[experimental] SrTiO3 (film, under dc bias field of 12 kV/cm, 300 nm film on LaAlO3, 40 K): static permittivity = 1700
[experimental] GaAs (300 K): static permittivity = 12.8
[experimental] ZnTiO3 (ceramic, at 10 GHz): static permittivity = 19
[experimental] Ba3Zn0.4Co0.6Nb2O9 (ceramic, microwave frequency): static permittivity = 36
[experimental] CaBi4Ti4O15 (ceramic, bismuth layer-structured, m=4, 298 K): static permittivity = 139
[experimental] Ba0.4Sr0.6TiO3 (at 1 kHz): static permittivity = 1199.1
[experimental] Bi1.5ZnNb1.5O7 (Fd-3m, film, cubic pyrochlore, fired at 750 °C, at or below 1 MHz): static permittivity = 150
[experimental] Nd2BaZn0.7Cu0.3O5 (ceramic, at microwave frequency): static permittivity = 20.8
[experimental] MgTe2O5 (ceramic, at 5.3 GHz): static permittivity = 10.5